Experimental results

compound, source, linear thermal expansion coefficient [10⁻⁶/K]
"SiO2 (amorphous, average of literature values, 1073 K)", lab-measured, 0.47
Zr (293 to 373 K), lab-measured, 5.9
"Nb (polycrystal, 293 K)", lab-measured, 6.9
MoSi2 (tetragonal), lab-measured, 8.1
"Ta (P-421m, film, β)", lab-measured, 6
"TaC (ceramic, mean up to this temperature)", lab-measured, 6.3
"Sn (β, along c, 200 K)", lab-measured, 26
"Hg (solid, 233 K)", lab-measured, 40
"SiC (ceramic, sintered)", lab-measured, 2.8
"BN (F-43m, cubic, zinc blende)", lab-measured, 1.1
Ta (2000 K), lab-measured, 9.4
"SiC (ceramic, hot isostatically pressed, zero porosity, 303 to 1273 K)", lab-measured, 3.5
Nb (273 to 373 K), lab-measured, 6.8
Cu (273 to 373 K), lab-measured, 17
"U (orthorhombic, along c, 200 K)", lab-measured, 17
"Ti (polycrystal, commercial purity, 273 to 353 K)", lab-measured, 8.7
"Al2O3 (ceramic, translucent lamp tube)", lab-measured, 8
Er, lab-measured, 12
"SiO2 (amorphous, fused silica, annealed, smoothed fit to measurements, 500 K)", lab-measured, 0.63
"TiC (ceramic, 298 to 773 K)", lab-measured, 7
"CaSO4(H2O)2 (gypsum, in (010) plane, perpendicular to principal axis III, along principal axis I, 298 K)", lab-measured, 29
Mg (commercially pure), lab-measured, 25
"HgBr (along a, 300 K)", lab-measured, 45
Ta (298 to 1366 K), lab-measured, 7